Band-gap energy
- Zn3In2S6: 2.81 eV
- PtS2: 0.95 eV